Reported measurements

According to lab measurements, Al23O27N5 (ceramic, γ-AlON, spinel) has a density of 3.7 g/cm³.

According to lab measurements, ZnFe4(SO4)6(OH)2(H2O)18 (zincocopiapite) has a density of 2.2 g/cm³.

In the laboratory, FeS2 (Pnnm, marcasite, specific gravity of mineral) shows a density of 4.9 g/cm³.

In the laboratory, Pb(AsO3)2 (P312, trigonal) shows a density of 6.4 g/cm³.

According to lab measurements, NI3(NH3) (orthorhombic) has a density of 3.5 g/cm³.

According to lab measurements, K2Ca2Cu(SO4)4(H2O)2 (leightonite) has a density of 3 g/cm³.

In the laboratory, K2Na2Sn3S8 (monoclinic, calculated from X-ray cell) shows a density of 3.2 g/cm³.

According to lab measurements, Ba0.8Sr0.2TiO3 (ceramic, tetragonal perovskite, X-ray (theoretical) density from measured unit cell volume) has a density of 5.9 g/cm³.

According to lab measurements, TeCl4 has a density of 3 g/cm³.

According to lab measurements, Ru2Si3 (300 K) has a density of 7 g/cm³.

According to lab measurements, Na2S2O3(H2O)5 (monoclinic, 290 K) has a density of 1.7 g/cm³.

In the laboratory, Cs6Sn2Se4(PSe5)2 (triclinic, calculated from X-ray cell) shows a density of 4.3 g/cm³.

According to lab measurements, Al2(SO4)3(H2O)18 (alunogen, specific gravity of mineral) has a density of 1.8 g/cm³.

In the laboratory, Al2(PO4)(OH)F2(H2O)7 (Fddd, fluellite, from X-ray cell) shows a density of 2.2 g/cm³.

In the laboratory, NiSb (300 K) shows a density of 8.8 g/cm³.

According to lab measurements, ZrSiO4 (zircon, high type) has a density of 4.7 g/cm³.

According to lab measurements, Al2O3 (α) has a density of 3.9 g/cm³.

In the laboratory, UO2 (theoretical density from lattice parameters, 298 K) shows a density of 11 g/cm³.

According to lab measurements, Al2O3 (ceramic, typical bearing ceramic, 293 K) has a density of 3.9 g/cm³.

According to lab measurements, TeF6 (solid at -191 C, 82 K) has a density of 4 g/cm³.

According to lab measurements, MoO2 (monoclinic (distorted rutile)) has a density of 6.5 g/cm³.

In the laboratory, CaI2 (293 K) shows a density of 4 g/cm³.

According to lab measurements, Cu2SnS3 (tetragonal, X-ray density) has a density of 4.8 g/cm³.

In the laboratory, SiC (ceramic, alpha, hot-pressed, 298 K) shows a density of 3.2 g/cm³.